Reported measurements

formula & method & bond length [Å] \\
\hline
RbBr (for Rb-Br, 300 K) & experiment & 3.4 \\
Ca2SiB5O9(OH)5 (P21/c, howlite, shortest Ca-O, for Ca-O) & experiment & 2.3 \\